{"formula": "SrBe2(PO4)2 (P21/c, strontiohurlbutite, calculated from X-ray cell)", "source": "measured", "density [g/cm³]": 3.244}
{"formula": "CaCO3 (powder, specific gravity, whiting filler, 298 K)", "source": "measured", "density [g/cm³]": 2.71}
{"formula": "KSb", "source": "measured", "density [g/cm³]": 3.52}
{"formula": "CoO(OH) (P63/mmc, heterogenite, calculated from X-ray cell)", "source": "measured", "density [g/cm³]": 4.912}
{"formula": "CoSeO4(H2O)6 (monoclinic, 290 K)", "source": "measured", "density [g/cm³]": 2.25}
{"formula": "TiSi2", "source": "measured", "density [g/cm³]": 4.07}
{"formula": "AgCl (cerargyrite, specific gravity, rounded)", "source": "measured", "density [g/cm³]": 5.5}
{"formula": "CoYbB5O10 (P21/m, monoclinic, calculated from X-ray cell)", "source": "measured", "density [g/cm³]": 4.88}